Measured properties

Mn0.76Al1.23Fe0.02SiO5 (at 589 nm, kanonaite, least principal value) by measurement -> refractive index 1.702
NiSO4(H2O)6 (at 656 nm, tetragonal, relative to air, in the basal plane) by measurement -> refractive index 1.5078
SrCO3 (at 589 nm, strontianite, least principal value) by measurement -> refractive index 1.515
ZnWO4 (at 589.3 nm, middle principal value, 298 K) by measurement -> refractive index 2.1938